Measured properties

As measured, Re (M5, for Re) is found to have a core-level binding energy of 1883 eV.
Cu2O (film, 1s, MOCVD film, for O) was studied experimentally, and its core-level binding energy equals 530.5 eV.
As measured, Dy (4d, doublet unresolved, for Dy) is found to have a core-level binding energy of 153.6 eV.
As measured, Cs2SnI6 (Fm-3m, film, 3d5/2, vapour-treated film, attributed to Sn2+, for Sn) is found to have a core-level binding energy of 487.3 eV.
As measured, SrMn0.98Fe0.02O3 (P63/mmc, powder, hexagonal, 2p1/2, Fe3+, for Fe) is found to have a core-level binding energy of 725.8 eV.
SrTi0.9Fe0.1O3 (film, perovskite, 2p1/2, nominal composition, for Fe) was studied experimentally, and its core-level binding energy equals 721.76 eV.
Th (5d5/2, for Th) was studied experimentally, and its core-level binding energy equals 85.4 eV.
As measured, Si (2p, relative to valence band top, for Si) is found to have a core-level binding energy of 98.4 eV.
Ga (3p3/2, for Ga) was studied experimentally, and its core-level binding energy equals 104.2 eV.
As measured, K (3s, relative to Fermi level, for K) is found to have a core-level binding energy of 34.8 eV.
Pb0.98Ga0.02Te (2p3/2, Ga+ component, for Ga) was studied experimentally, and its core-level binding energy equals 1118.8 eV.
Zr (3s, for Zr) was studied experimentally, and its core-level binding energy equals 431 eV.
Fe(OH)2 (O 1s, for O) was studied experimentally, and its core-level binding energy equals 531.3 eV.
As measured, Sn0.95Mn0.05O2 (P42/mnm, film, rutile, 1s, lattice oxygen, C 1s set to 285 eV, for O) is found to have a core-level binding energy of 530.31 eV.
V2O5 (V 2p3/2, as-received, for V) was studied experimentally, and its core-level binding energy equals 517.2 eV.
As measured, Al2O3 (1s, for O) is found to have a core-level binding energy of 530.6 eV.
TiB2 (for Ti) was studied experimentally, and its core-level binding energy equals 454 eV.
NaNO3 (1s, for Na) was studied experimentally, and its core-level binding energy equals 1071.4 eV.
As measured, Yb2(SO4)3 (4d5/2, for Yb) is found to have a core-level binding energy of 187.4 eV.
As measured, Ag (3d5/2, bulk, for Ag) is found to have a core-level binding energy of 368.2 eV.
In (3p1/2, for In) was studied experimentally, and its core-level binding energy equals 703.2 eV.
Tb (4p1/2, for Tb) was studied experimentally, and its core-level binding energy equals 322.4 eV.
Fe16N2 (film, α'', 2p, single-crystal (001) film, for Fe) was studied experimentally, and its core-level binding energy equals 708.3 eV.
LiI (3s, for I) was studied experimentally, and its core-level binding energy equals 1070.9 eV.